Experimental results

compound & method & Schottky barrier for electrons [eV] \\
\hline
SiC ((0001) face, 6H, C face, KOH etched, with Au) & experiment & 2 \\
GaAs (2e+17 carriers per cm³, n-type, with In) & experiment & 0.7 \\
MoS2 (exfoliated flake, with Au) & experiment & 0.13 \\
GaN (n-type, chemically cleaned, air-exposed, with Cr) & experiment & 0.58 \\
Si (reacted at 850 C, with NiSi2) & experiment & 0.7 \\
SiC (P63mc, (0001) face, 4H, n-type, as-deposited contact, with Ni) & experiment & 1.7 \\
Ge (n-type, highest reported value, with Ir, 300 K) & experiment & 0.42 \\
SiC (P63mc, 4H, n-type, contact annealed 400 C, RTA, with Ni) & experiment & 1.5 \\